Experimental results

- CsPbBi3Se6 (β, hexagonal): melting point (measured) 691 °C